Reported measurements

[measured] CuCl (cubic, 298 K): elastic constant C12 = 36 GPa
[measured] Mg (P63/mmc, hcp, 160 K): elastic constant C12 = 26 GPa
[measured] C (Fd-3m, diamond): elastic constant C12 = 126 GPa
[measured] BaSO4 (barite, 308 K): elastic constant C12 = 46 GPa
[measured] C (Fd-3m, diamond, 300.7 K): elastic constant C12 = 124 GPa
[measured] CoSO4(H2O)7 (monoclinic, 298 K): elastic constant C12 = 20 GPa
[measured] ZnSe (298 K): elastic constant C12 = 53 GPa
[measured] Be: elastic constant C12 = 28 GPa